Mg2Ni (incongruent, peritectic) | measured | melting point 1033 K
Sb2Se3 (orthorhombic) | measured | melting point 890 K
PbSO4 | measured | melting point 1360 K
Sb (R-3m, rhombohedral) | measured | melting point 903 K
LiBr (Fm-3m, rocksalt) | measured | melting point 825 K
LaVO3 | measured | melting point 2353 K
W (bcc) | measured | melting point 3655 K
GeBr2 | measured | melting point 395.15 K